Laboratory data

formula	linear thermal expansion coefficient (lab-measured) [10⁻⁶/K]
Cu3Sn (orthorhombic Cu3Ti type)	19
C (graphite, 273 to 373 K)	7.9
AlN (ceramic, hot-pressed with Y2O3 sintering aid, 0% porosity)	4.9
Rh (83 to 273 K)	6.84